Laboratory data

- Ba4.2(Sm0.1Nd0.9)9.2Ti18O54 (ceramic, at 3.44 GHz): static permittivity (measured) 88
- La5Mg0.5Ti3.5O15 (ceramic, at 6 GHz): static permittivity (measured) 34
- Mg2Al4Si5O18 (α-cordierite): static permittivity (measured) 7
- Al2SiO4F2 (topaz, along b): static permittivity (measured) 6.7
- La(Mg0.5Ti0.5)O3 (ceramic, at microwave frequency): static permittivity (measured) 29
- ZnS (P63mc, wurtzite): static permittivity (measured) 8.2
- Zn0.2Ni0.8TiO3 (R-3, ceramic, ilmenite, microwave, sintered at 1150 C): static permittivity (measured) 22
- Pb(Ti0.48Zr0.52)O3 (ceramic, poled, perpendicular to poling axis, constant strain): static permittivity (measured) 612
- RbCl (at 2 MHz): static permittivity (measured) 5
- C (Fd-3m, diamond): static permittivity (measured) 5.75
- BaNd2Ti4O12 (ceramic, microwave, about 5 GHz): static permittivity (measured) 84
- SnS (along b, 298 K): static permittivity (measured) 48
- RbHSO4 (tensor component 33, at 100 kHz, along c, 298 K): static permittivity (measured) 10
- MgO (at 10-1000 GHz, 300 K): static permittivity (measured) 9.87
- CaCO3 (R-3c, calcite, along c): static permittivity (measured) 8.29
- Bi1.5ZnNb1.5O7 (film, cubic pyrochlore, polycrystalline film fired at 750 °C): static permittivity (measured) 150
- NH4H2PO4 (tetragonal, free (constant stress), along c): static permittivity (measured) 14
- SbSI (along a, 298 K): static permittivity (measured) 25
- Bi4Ti2.975W0.025O12.025 (at 1 kHz, 0.2 wt% Cr2O3 added): static permittivity (measured) 178
- Ba0.8Sr0.2TiO3 (ceramic, tetragonal, 298 K): static permittivity (measured) 1530
- SiO2 (quartz, along c): static permittivity (measured) 4.65
- PbTe (low frequency, 300 K): static permittivity (measured) 380
- BaTiO3 (ceramic, trigonal, 90 K): static permittivity (measured) 250
- SrSO4 (celestine, along a): static permittivity (measured) 7.7